Values from experiment

- BaTiO3: piezoelectric coefficient d32 (experimental) -78 pC/N
- LiGaO2: piezoelectric coefficient d32 (experimental) -4.7 pC/N